Laboratory data

When Pr (Im-3m, polycrystal, bcc, for Au, 1073 to 1183 K) is measured, the activation energy of diffusion is 20.1 kcal/mol.
When Pt (Fm-3m, fcc, for Pt) is measured, the activation energy of diffusion is 68.1 kcal/mol.
When Fe0.755Ni0.244Ti0.001 (for Fe, 1273 to 1473 K) is measured, the activation energy of diffusion is 67.6 kcal/mol.
When Ni (polycrystal, for Be, 1293 to 1673 K) is measured, the activation energy of diffusion is 46.2 kcal/mol.
Researchers measured Cu0.7Ni0.1Zn0.2 (for Zn, 1073 to 1173 K) and found that its activation energy of diffusion is 41 kcal/mol.
Researchers measured Ag0.589Mg0.411 (polycrystal, for Ag, 773 to 973 K) and found that its activation energy of diffusion is 33.2 kcal/mol.
Researchers measured Al (for H, 623 to 873 K) and found that its activation energy of diffusion is 9.78 kcal/mol.
Researchers measured Ti (polycrystal, β, higher-energy term of two, for Fe, 1173 to 1873 K) and found that its activation energy of diffusion is 55 kcal/mol.
Researchers measured MgO (Fm-3m, periclase, for Mg, 1273 to 2673 K) and found that its activation energy of diffusion is 63.48 kcal/mol.
Researchers measured Fe0.6Ni0.4 (γ, 0-0.1 wt% C, for C, 1123 to 1373 K) and found that its activation energy of diffusion is 33.4 kcal/mol.
Researchers measured Fe (α, for Ni) and found that its activation energy of diffusion is 59 kcal/mol.
Researchers measured Ag (bulk lattice self-diffusion, for Ag) and found that its activation energy of diffusion is 45 kcal/mol.
Researchers measured U0.94Mo0.06 (γ, chemical interdiffusion, for Mo, 1123 to 1323 K) and found that its activation energy of diffusion is 53 kcal/mol.
When Cu (for Si, 1073 K) is measured, the activation energy of diffusion is 40 kcal/mol.
Researchers measured PbS (doped 0.5 mol% Bi2S3, annealed at stoichiometric sulfur pressure, for Pb, 773 to 1073 K) and found that its activation energy of diffusion is 24.5 kcal/mol.
When Fe (polycrystal, α, for C, 623 to 1123 K) is measured, the activation energy of diffusion is 19.2 kcal/mol.
When Cu (Cu alloy with 0-18 at% Zn, for Zn) is measured, the activation energy of diffusion is 40.8 kcal/mol.
Researchers measured Cu0.785Ni0.215 (for Ni, 1203 to 1386 K) and found that its activation energy of diffusion is 49.7 kcal/mol.
When Ti (Im-3m, β (bcc), low-temperature range of non-Arrhenius data, for Sc, 1173 to 1523 K) is measured, the activation energy of diffusion is 32.7 kcal/mol.
Researchers measured Cu (chemical diffusion, 0.1% Co, for Co, 1073 to 1346 K) and found that its activation energy of diffusion is 51 kcal/mol.
When Ag0.94Sn0.06 (for Ag, 893 to 1073 K) is measured, the activation energy of diffusion is 37 kcal/mol.
When Zn (for Zn) is measured, the activation energy of diffusion is 22.7 kcal/mol.
When KCl (for Sr) is measured, the activation energy of diffusion is 17.75 kcal/mol.
When Ni (chemical diffusion, 0-9 at% Mo, for Mo, 1273 to 1573 K) is measured, the activation energy of diffusion is 64.4 kcal/mol.
Researchers measured Cu0.92Zn0.08 (for Zn, 1073 K) and found that its activation energy of diffusion is 40 kcal/mol.
When Au (chemical diffusion, dilute, for H, 773 to 1213 K) is measured, the activation energy of diffusion is 5.64 kcal/mol.
Researchers measured Cu (alloys 0-28.6 at% Zn, for Zn, 914 to 1157 K) and found that its activation energy of diffusion is 42 kcal/mol.
Researchers measured Ti (polycrystal, beta, low-energy term of two-exponential fit, for Cr, 1223 to 1873 K) and found that its activation energy of diffusion is 35.1 kcal/mol.
Researchers measured Sn (for Sb, along [100], 465 to 499 K) and found that its activation energy of diffusion is 29.4 kcal/mol.
Researchers measured Cu (for Fe, 993 to 1348 K) and found that its activation energy of diffusion is 51.8 kcal/mol.
Researchers measured TlAl11O17 (β-alumina, M+ self-diffusion, ideal formula, actual has excess M+, for Tl, in the basal plane, 473 to 673 K) and found that its activation energy of diffusion is 8.22 kcal/mol.
When Mg (for In, along c, 747 to 906 K) is measured, the activation energy of diffusion is 34.25 kcal/mol.